| compound | diffusion coefficient [cm²/s], measured |
|---|---|
| Fe (bcc, for Cr, 1183 K) | 6e-11 |
| GaAs (approximate, for Hg, 1373 K) | 5e-14 |
| V (for V, 1570 K) | 2.01e-11 |
| CdS (approximate value, for I, 1273 K) | 5e-12 |
| Cu0.9938Zn0.0062 (polycrystal, for Cu, 1167 K) | 2.81e-10 |
| LiFePO4 (olivine, for Li, along c, 420 K) | 1.6e-09 |
| Si (8.8e+19 carriers per cm³, n-type doped, for Sn, 1488 K) | 2.5e-13 |
| Be (α, Au-implanted, dilute Au, for Au, along c, 1053 K) | 4.3e-11 |
| Al0.99Cu0.01 (for Cu, 762 K) | 4.02e-10 |
| La0.2Ba0.8Co0.2Fe0.8O3 (ceramic, perovskite, chemical diffusion coefficient, oxygen-deficient (O3-delta), membrane in oxygen gradient, for O, 1223 K) | 8.5e-06 |
| Ag0.9567Sn0.0433 (polycrystal, for Ag, 946 K) | 8.8e-11 |
| Si (for Sb, 1573 K) | 1.5e-12 |
| Zr (P63/mmc, α, for Fe, in the basal plane, 1032 K) | 3.4e-07 |
| Al2O3 (for Na, 1778 K) | 1.58e-11 |
| Pb (for Sn, 558 K) | 1.6e-10 |
| Pd (film, from Mo substrate into electrodeposited Pd, for Mo, 1343 K) | 2e-11 |
| Pd0.36Au0.42Ag0.22 (partial (direct) coefficient in ternary alloy, Ag as dependent component, for Au, 1198 K) | 8.45e-12 |
| Fe (from N2 gas, for N, 673 K) | 1e-08 |
| Cu0.9783Zn0.0217 (polycrystal, for Cu, 1167 K) | 3.12e-10 |
| Si (for H, 1173 K) | 6.94e-05 |
| Si (for B, along [111], 1473 K) | 1.3e-12 |
| Pb (initial concentration 2 at% Sn, for Sn, 518 K) | 3.1e-11 |
| GaAs (effective value at surface Zn concentration about 1e20 cm-3, 10 s rapid thermal pulse, from junction depth, for Zn, 1023 K) | 1e-11 |
| Cu0.983In0.017 (intrinsic diffusion coefficient, for Cu, 1005 K) | 6.2e-11 |